Values from experiment

Ag4MnSb2S6 (P21/c, at 580 nm, samsonite, R1, lower value of anisotropic polished section) | lab-measured | reflectance 28 %
Al (film, at 10000 nm) | lab-measured | reflectance 99 %
Ag (at 650 nm, polished native silver, in air) | lab-measured | reflectance 91 %
Au (at 370 nm, native gold, mean of measurements, polished) | lab-measured | reflectance 31 %